Measured properties

By experiment, one obtains for CoBr2 (hexagonal, in N2) a melting point of 678 °C.
By experiment, one obtains for IOF5 a melting point of 4.5 °C.
By experiment, one obtains for Ag (IPTS-68 scale) a melting point of 962 °C.
Measurements on ReCl6 yield a melting point of 29 °C.
By experiment, one obtains for K2SrCl4 a melting point of 603 °C.
By experiment, one obtains for P4O10 (orthorhombic, form of density 3.05 g/cm3) a melting point of 580 °C.
Measurements on Ag2HgSnSe4 (congruent) yield a melting point of 557 °C.
By experiment, one obtains for K3Sb (in nitrogen) a melting point of 812 °C.
By experiment, one obtains for Sc2O3 a melting point of 2450 °C.
Measurements on Nb2C (β (hexagonal carbide), incongruent (peritectic)) yield a melting point of 3090 °C.
Measurements on Ta (body-centered cubic) yield a melting point of 3000 °C.
By experiment, one obtains for TeF6 (above 1 atm sublimation point) a melting point of -38 °C.